Values from experiment

- Si0.937Ge0.063 (p-type, acceptors 0.94e15 cm-3, relaxed, drift, 300 K): hole mobility (lab-measured) 376 cm²/(V s)
- Ge (p-type, approximate value): hole mobility (lab-measured) 2000 cm²/(V s)
- Ge0.88Mn0.12Te (polycrystal, 4.5e+21 carriers per cm³, rhombohedral, 298 K): hole mobility (lab-measured) 3.84 cm²/(V s)
- Ge0.95Mn0.05Te (2e+21 carriers per cm³, 300 K): hole mobility (lab-measured) 14 cm²/(V s)
- CeFe2Co2Sb12 (Im-3, polycrystal, 6.5e+20 carriers per cm³, filled skutterudite, nominal Ce content, Hall, 298 K): hole mobility (lab-measured) 2.9 cm²/(V s)
- GaAs (Mg-implanted p-type layer, 1e15 cm-2 at 60 keV, annealed 800 C, residual defects, Hall, 300 K): hole mobility (lab-measured) 100 cm²/(V s)
- InP (F-43m, zinc blende): hole mobility (lab-measured) 190 cm²/(V s)
- Pb0.946Eu0.054Se (film, 2.3e+18 carriers per cm³, p-type, Ag doped, epilayer on BaF2, Hall coefficient at 1 T, Hall, 300 K): hole mobility (lab-measured) 240 cm²/(V s)
- Cu2FeSnS4 (film, 4.8e+21 carriers per cm³, p-type, polycrystalline spray-pyrolysed film, Hall): hole mobility (lab-measured) 0.78 cm²/(V s)
- CeFe4Sb12 (Im-3, 5.5e+21 carriers per cm³, filled skutterudite, p-type, 298 K): hole mobility (lab-measured) 1.5 cm²/(V s)
- Cu2S (300 K): hole mobility (lab-measured) 24 cm²/(V s)
- Se (amorphous, film, trap-controlled, approximate value, drift, 298 K): hole mobility (lab-measured) 0.15 cm²/(V s)